As measured, ZnO (hexagonal) is found to have a piezoelectric coefficient e15 of -0.59 C/m².

As measured, CdS (298 K) is found to have a piezoelectric coefficient e15 of -0.21 C/m².

As measured, SiC (α) is found to have a piezoelectric coefficient e15 of 0.08 C/m².

As measured, (Pb0.94Sr0.06)(Ti0.47Zr0.53)O3 (ceramic, poled, derived from measured d and compliances, 298 K) is found to have a piezoelectric coefficient e15 of 12.7 C/m².

Ba2NaNb5O15 (296 K) was studied experimentally, and its piezoelectric coefficient e15 equals 2.8 C/m².

As measured, BaTiO3 (ceramic, poled) is found to have a piezoelectric coefficient e15 of 11.6 C/m².

ZnO (film) was studied experimentally, and its piezoelectric coefficient e15 equals -0.45 C/m².

ZnO was studied experimentally, and its piezoelectric coefficient e15 equals -0.48 C/m².